{"formula": "Ni0.77Mo0.23 (polycrystal, for Ni, 1373 to 1573 K)", "source": "experimental", "activation energy of diffusion [kcal/mol]": 47.4}
{"formula": "Si (p-type 1e17 cm-3, P2O5-CaO glass source, surface concentration 3e18 cm-3, for P, 1470 to 1590 K)", "source": "experimental", "activation energy of diffusion [kcal/mol]": 78.4}
{"formula": "Fe (Im-3m, polycrystal, α, for V, 1028 to 1148 K)", "source": "experimental", "activation energy of diffusion [kcal/mol]": 55.4}
{"formula": "Fe0.9236Si0.0764 (from Zener relaxation, not a diffusion profile, for Si, 773 to 873 K)", "source": "experimental", "activation energy of diffusion [kcal/mol]": 69}
{"formula": "Ti (β, for O, 1223 to 1688 K)", "source": "experimental", "activation energy of diffusion [kcal/mol]": 48}
{"formula": "Sn (for Sn, in the basal plane, 451 to 495 K)", "source": "experimental", "activation energy of diffusion [kcal/mol]": 23.3}
{"formula": "Ni (for Co, 1427 to 1646 K)", "source": "experimental", "activation energy of diffusion [kcal/mol]": 64.9}
{"formula": "SiO2 (amorphous, oxygen gas diffusion, for O, 1198 to 1498 K)", "source": "experimental", "activation energy of diffusion [kcal/mol]": 71.2}
{"formula": "KAl2(AlSi3O10)(OH)2 (muscovite, cut mica, component holding 64% of argon, for Ar)", "source": "experimental", "activation energy of diffusion [kcal/mol]": 93}
{"formula": "TiC (Fm-3m, rock-salt, for Nb, 2208 to 2443 K)", "source": "experimental", "activation energy of diffusion [kcal/mol]": 84}
{"formula": "Ag0.9344Cu0.0656 (polycrystal, for Ag, 973 to 1163 K)", "source": "experimental", "activation energy of diffusion [kcal/mol]": 43.5}
{"formula": "U (β, chemical diffusion, for H, 971 to 1023 K)", "source": "experimental", "activation energy of diffusion [kcal/mol]": 3.6}
{"formula": "CaF2 (for Ar, 1073 to 1573 K)", "source": "experimental", "activation energy of diffusion [kcal/mol]": 67.4}
{"formula": "Ag (for In, 865 to 1210 K)", "source": "experimental", "activation energy of diffusion [kcal/mol]": 40.8}
{"formula": "Al (chemical diffusion, 0.015 at% Be, for Be, 773 to 908 K)", "source": "experimental", "activation energy of diffusion [kcal/mol]": 39}
{"formula": "Zr0.985Mn0.015 (polycrystal, for Zr, 1173 to 1473 K)", "source": "experimental", "activation energy of diffusion [kcal/mol]": 29.1}
{"formula": "Fe (polycrystal, γ, for V, 1393 to 1653 K)", "source": "experimental", "activation energy of diffusion [kcal/mol]": 63.1}
{"formula": "Ti (β (bcc), self-diffusion, for Ti)", "source": "experimental", "activation energy of diffusion [kcal/mol]": 36.5}
{"formula": "Sn (for Sn, in the basal plane)", "source": "experimental", "activation energy of diffusion [kcal/mol]": 25.2}
{"formula": "Pr (polycrystal, α, for Ag, 883 to 1003 K)", "source": "experimental", "activation energy of diffusion [kcal/mol]": 25.4}
{"formula": "Ag0.55Mg0.45 (Pm-3m, B2, for Ag, 773 to 973 K)", "source": "experimental", "activation energy of diffusion [kcal/mol]": 40.1}
{"formula": "Pr (P63/mmc, polycrystal, dhcp, for Ag, 883 to 1043 K)", "source": "experimental", "activation energy of diffusion [kcal/mol]": 25.4}
{"formula": "PbSiO3 (for Pb)", "source": "experimental", "activation energy of diffusion [kcal/mol]": 59.5}
{"formula": "Zr (β, chemical diffusion, 0-3.9 at% Sn, for Sn, 1373 to 1573 K)", "source": "experimental", "activation energy of diffusion [kcal/mol]": 36}
{"formula": "K (for K, 273 to 333 K)", "source": "experimental", "activation energy of diffusion [kcal/mol]": 9.4}
{"formula": "Cr0.99Ta0.01 (polycrystal, for C, 1573 to 1773 K)", "source": "experimental", "activation energy of diffusion [kcal/mol]": 28.8}
{"formula": "Ti (Im-3m, polycrystal, β, higher-energy term of two listed, for V, 1173 to 1818 K)", "source": "experimental", "activation energy of diffusion [kcal/mol]": 57.2}
{"formula": "Pt (for Fe, 1373 to 1673 K)", "source": "experimental", "activation energy of diffusion [kcal/mol]": 58.2}
{"formula": "Cu0.785Ni0.215 (polycrystal, for Cu, 1133 to 1386 K)", "source": "experimental", "activation energy of diffusion [kcal/mol]": 55.3}
{"formula": "AlFe3 (polycrystal, for Al, 823 to 903 K)", "source": "experimental", "activation energy of diffusion [kcal/mol]": 50.5}
{"formula": "Ti0.95V0.05 (polycrystal, for U, 1173 to 1673 K)", "source": "experimental", "activation energy of diffusion [kcal/mol]": 41.2}
{"formula": "Ni0.5073Ga0.4927 (polycrystal, for Ga, 1083 to 1384 K)", "source": "experimental", "activation energy of diffusion [kcal/mol]": 37.8}